Measured properties

[lab-measured] Mn3GaC (Pm-3m, cubic perovskite type, antiferromagnetic state, for Mn, 4.2 K): ordered moment = 1.8 μB
[lab-measured] Y2Co7B3 (6i1 site, for Co, 2 K): ordered moment = 0.5 μB
[lab-measured] Fe3(PO4)2(H2O)8 (C2/m, vivianite, Fe_I site at 0,0,0, for Fe, 4.2 K): ordered moment = 3.5 μB
[lab-measured] Mn4N (1a site, for Mn): ordered moment = 3.8 μB
[lab-measured] Cr (Im-3m, bcc, spin density wave amplitude, low temperature, for Cr): ordered moment = 0.6 μB
[lab-measured] Mn (Fm-3m, γ (fcc), antiferromagnetic state, for Mn): ordered moment = 2.4 μB
[lab-measured] Mn5Ge2 (κ, second Mn sublattice, for Mn): ordered moment = 2 μB
[lab-measured] MnSb (P63/mmc, powder, NiAs type, magnetic form factor extrapolated to zero scattering vector, for Mn, 293 K): ordered moment = 3.3 μB
[lab-measured] NpAl2 (Fd-3m, MgCu2 type, for Np): ordered moment = 1.6 μB
[lab-measured] DyPd2Sn (Fm-3m, L2_1 (Heusler), for Dy): ordered moment = 6.7 μB
[lab-measured] NdMn0.42Ge2 (Cmcm, CeNiSi2 type, for Nd, 4.2 K): ordered moment = 1.6 μB
[lab-measured] HoCu2Si2 (for Ho): ordered moment = 8.2 μB